{"formula": "Ag3Sb (298 K)", "source": "measured", "heat capacity [J/(mol K)]": 102}
{"formula": "NiS (288 to 373 K)", "source": "measured", "heat capacity [J/(mol K)]": 47}
{"formula": "TlCl0.7Br0.3 (KRS-6, nominal composition, 298 K)", "source": "measured", "heat capacity [J/(mol K)]": 51}
{"formula": "HgTe (300 K)", "source": "measured", "heat capacity [J/(mol K)]": 54}
{"formula": "NaAlO2 (298 K)", "source": "measured", "heat capacity [J/(mol K)]": 73}
{"formula": "Ni", "source": "measured", "heat capacity [J/(mol K)]": 28}
{"formula": "Be (273 K)", "source": "measured", "heat capacity [J/(mol K)]": 16}
{"formula": "MgO (273 K)", "source": "measured", "heat capacity [J/(mol K)]": 35}
{"formula": "Al2O3 (273 K)", "source": "measured", "heat capacity [J/(mol K)]": 74}
{"formula": "WC (300 K)", "source": "measured", "heat capacity [J/(mol K)]": 36}
{"formula": "CaCO3 (aragonite, 273 K)", "source": "measured", "heat capacity [J/(mol K)]": 78}
{"formula": "CuSO4(H2O)5 (P-1, chalcanthite, 298.15 K)", "source": "measured", "heat capacity [J/(mol K)]": 281}